Values from experiment

By experiment, one obtains for SiC (P63mc, 4H, geometric mean of M-Gamma and M-K masses, in the basal plane) an electron mass of 0.42 m_e. Measurements on Si yield an electron mass of 0.33 m_e. Measurements on ZnSe (cubic) yield an electron mass of 0.16 m_e. Measurements on CdS (hexagonal (C6v)) yield an electron mass of 0.2 m_e. By experiment, one obtains for ZnSe (F-43m, zincblende) an electron mass of 0.15 m_e. By experiment, one obtains for InSb (band-edge mass, accepted value) an electron mass of 0.0136 m_e. Measurements on CdF2 (Fm-3m) yield an electron mass of 0.4 m_e. By experiment, one obtains for SnS (density-of-states, approximate) an electron mass of 0.45 m_e. Measurements on InAs0.1Sb0.9 (film, 1e+19 carriers per cm³, heavily doped, vapor deposited, 300 K) yield an electron mass of 0.051 m_e. By experiment, one obtains for ZnO (value quoted for highly Al-doped ZnO) an electron mass of 0.265 m_e. By experiment, one obtains for Si (conductivity (motion) effective mass) an electron mass of 0.26 m_e. By experiment, one obtains for InSb (band edge) an electron mass of 0.0137 m_e.